Laboratory data

Experiments find that Sn (I41/amd, β, 77 K) has an elastic constant C33 of 100.4 GPa.

Experiment gives Mg0.845Fe0.155SiO3 (bronzite (orthopyroxene), 84.5 percent MgSiO3) an elastic constant C33 of 206 GPa.

Experiments find that Sn (I41/amd, β-Sn (white), 300 K) has an elastic constant C33 of 88.4 GPa.

Experiment gives S (orthorhombic, 298 K) an elastic constant C33 of 18.3 GPa.

Experiment gives PbZr0.52Ti0.48O3 (ceramic, poled ceramic, constant field) an elastic constant C33 of 98 GPa.

Experiment gives CdSe (hexagonal, 298 K) an elastic constant C33 of 83.55 GPa.

Experiments find that FeGe2 (293 K) has an elastic constant C33 of 249.4 GPa.

Experiment gives Sn (tetragonal, 298 K) an elastic constant C33 of 90.6 GPa.

Experiment gives H2O (P63/mmc, ice Ih, adiabatic, 257 K) an elastic constant C33 of 15.01 GPa.

Experiment gives NaNO2 an elastic constant C33 of 64 GPa.

Experiment gives AgGaS2 an elastic constant C33 of 75.8 GPa.

Experiment gives Dy (P63/mmc, hcp, 298 K) an elastic constant C33 of 78.7 GPa.

Experiments find that Al5SiO9.5 (mullite, 298 K) has an elastic constant C33 of 363.6 GPa.

Experiments find that SiO2 (α-quartz, approximately constant field) has an elastic constant C33 of 106.4 GPa.

Experiment gives NbO2 (293 K) an elastic constant C33 of 388 GPa.

Experiment gives Se (trigonal, 298 K) an elastic constant C33 of 83.6 GPa.